Na1.25Al11O17.125 (P63/mmc, β-alumina) | measured | unit cell c = 22.528 Å
Mn1.8Mg0.4Al0.8O4 (Fd-3m, cubic spinel) | measured | unit cell a = 8.25 Å
RhAs (MnP type (B31)) | measured | unit cell b = 3.595 Å
Co3Ta (α, fcc) | measured | unit cell a = 3.647 Å
FeSr2NdCu2O6 (P4/mmm, O6+delta) | measured | unit cell a = 3.843 Å, c = 11.458 Å
MgSiO3 (enstatite) | measured | unit cell a = 18.2 Å, b = 8.81 Å, c = 5.2 Å
K6Mo7O24(H2O)4 (monoclinic) | measured | unit cell a = 8.15 Å, b = 35.68 Å, c = 10.3 Å
KCe(SO4)2 (powder, triclinic) | measured | unit cell a = 6.976 Å, b = 5.416 Å, c = 8.478 Å
MoGe2 (I4/mmm, MoSi2 type, high-temperature phase) | measured | unit cell a = 3.31 Å
NdB6 (Pm-3m, CaB6 type) | measured | unit cell a = 4.125 Å
H4SiMo12O40(H2O)31 (P4/mnc, tetragonal) | measured | unit cell a = 12.93 Å, c = 18.45 Å
OsAsS (arsenopyrite type, 298 K) | measured | unit cell b = 5.919 Å
Ho2S3 (δ) | measured | unit cell b = 4.001 Å
Tm2SiO5 (RE2[SiO4]O structure type B, B2/b setting, unique axis c) | measured | unit cell a = 14.302 Å, b = 10.313 Å, c = 6.662 Å
Sr4Ti3O10 (I4/mmm, Ruddlesden-Popper) | measured | unit cell a = 3.9 Å, c = 28.1 Å
Ag15Pb18Sb47S96 (orthorhombic) | measured | unit cell b = 19.244 Å, c = 4.248 Å
NpCoGa5 (P4/mmm, HoCoGa5 type) | measured | unit cell a = 4.237 Å, c = 6.787 Å
Th7S12 (P63/m, D8k) | measured | unit cell a = 11.04 Å, c = 3.98 Å
Mg12NdY (β′, base-centred orthorhombic, precipitate in Mg alloy) | measured | unit cell a = 6.4 Å, b = 22.23 Å, c = 5.21 Å
BaSe3 (P-421m, powder, BaS3 type) | measured | unit cell a = 7.28 Å, c = 4.25 Å
CeCoGa (CeCoAl type) | measured | unit cell a = 10.987 Å, b = 4.367 Å, c = 4.84 Å
RhBi (P63/mmc, NiAs type) | measured | unit cell a = 4.075 Å, c = 5.669 Å
Co2ZrAl (Heusler) | measured | unit cell a = 6.078 Å
Sm2WO2.89N2.07 (Fm-3m, powder, defect fluorite) | measured | unit cell a = 5.326 Å
Mn0.3NbS2 | measured | unit cell c = 12.57 Å
Ca5(AsO4)3F (P63/m, svabite, natural crystal, V-bearing, As:V about 94:6) | measured | unit cell a = 9.785 Å, c = 6.946 Å
Pb3O4 (powder, low-temperature orthorhombic, 5 K) | measured | unit cell a = 9.124 Å, b = 8.467 Å, c = 6.567 Å
F (α, below -227.60 C) | measured | unit cell a = 5.5 Å, c = 7.28 Å
Ba16.5Ta9S39 (R-3m, powder) | measured | unit cell a = 6.883 Å, c = 41.83 Å
KMg3(AlSi3O10)(OH)2 (phlogopite) | measured | unit cell a = 5.33 Å, b = 9.23 Å, c = 10.3 Å
Ni10P3Sn (Ni10P3Sn type, annealed at 850 °C, in Ni-P-Sn multiphase sample) | measured | unit cell a = 7.675 Å
Mg2NiH4 | measured | unit cell a = 14.343 Å, b = 6.404 Å, c = 6.483 Å